By experiment, one obtains for V (at 8800 nm, 15° incidence, highly polished, 298 K) a reflectance of 90 %.

By experiment, one obtains for NiS (at 400 nm, millerite, R1 of anisotropic pair R1-R2, polarised) a reflectance of 27 %.

Measurements on CuFe2S3 (at 600 nm, cubanite, minimum) yield a reflectance of 39 %.

Measurements on Bi7Te3 (R-3m, at 400 nm, hedleyite, R1 of anisotropic polished section, natural mineral) yield a reflectance of 68 %.

Measurements on Fe3O4 (at 400 nm, magnetite, mean of many measurements on natural ore, in air, unpolarised) yield a reflectance of 21 %.

Measurements on Cu3AsS4 (Pmn21, at 580 nm, enargite, R1, minimum, polarised) yield a reflectance of 25 %.

Measurements on SnO2 (at 600 nm, cassiterite, mean over natural grains, unpolarised light) yield a reflectance of 12 %.

Measurements on W (at 2000 nm, polished, near-normal incidence (10 deg), in vacuum, 2067 K) yield a reflectance of 79 %.

Measurements on Ge (amorphous, at 500 nm, typical value, 298 K) yield a reflectance of 47 %.

By experiment, one obtains for Ag (at 800 nm) a reflectance of 95 %.

Measurements on CuO (tenorite, white light (3050 K source), relative to pyrite 54.5%, mean over orientations, 298 K) yield a reflectance of 23 %.

By experiment, one obtains for NiS (at 700 nm, millerite, R1 of anisotropic pair R1-R2, polarised) a reflectance of 61 %.

Measurements on W (at 563.6 nm) yield a reflectance of 50 %.

Measurements on Ni11As8 (at 1000 nm, maucherite, in air, unpolarised, mean over grains) yield a reflectance of 64 %.

By experiment, one obtains for Ag (at 400 nm, thick layer) a reflectance of 87 %.

Measurements on Ni (at 1060 nm, mainly polished surfaces, 298 K) yield a reflectance of 67 %.

Measurements on CuFeS2 (at 540 nm, chalcopyrite, maximum) yield a reflectance of 36 %.

By experiment, one obtains for Cr (at 398 nm, polished bulk mirror) a reflectance of 67 %.

By experiment, one obtains for AgSbS2 (Cc, at 580 nm, miargyrite, R1, lower of two polarisations) a reflectance of 26 %.

By experiment, one obtains for CaMg(CO3)2 (at 22000 nm, dolomite, in the basal plane) a reflectance of 13 %.

Measurements on Ge (at 2695 nm, etched surface, near-normal incidence, 300 K) yield a reflectance of 36 %.

By experiment, one obtains for Be (at 300 nm, polished, near-normal incidence) a reflectance of 50 %.

Measurements on Cu (at 590 nm, mean reflectance) yield a reflectance of 83 %.

By experiment, one obtains for FeCr2O4 (chromite, white-light average, not a single wavelength) a reflectance of 12 %.

By experiment, one obtains for Cr (at 4000 nm, 298 K) a reflectance of 88 %.

Measurements on Cu9Fe8S16 (I-43m, at 400 nm, talnakhite) yield a reflectance of 13 %.

By experiment, one obtains for Pb (Fm-3m, at 640 nm, fcc, polished section, native lead) a reflectance of 52 %.

Measurements on Cr (film, at 2000 nm, electrodeposited, 100 um thick) yield a reflectance of 70 %.

By experiment, one obtains for Au (film, at 400 nm) a reflectance of 36 %.

Measurements on Ag (at 385 nm, freshly prepared polished mirror) yield a reflectance of 81 %.

By experiment, one obtains for NiS (at 700 nm, millerite, R2 of anisotropic pair R1-R2, polarised) a reflectance of 58 %.

Measurements on Ni (at 1400 nm) yield a reflectance of 80 %.